Experimental results

composition	piezoelectric coefficient e14 (measured) [C/m²]
KH2AsO4 (298 K)	0.29
ZnS (F-43m, sphalerite)	0.15
InP (F-43m, zinc blende)	-0.04
GaAs	0.157
InP	-0.04
GaP (cubic)	-0.1
CdTe (F-43m, zincblende)	0.0335
GaAs	0.154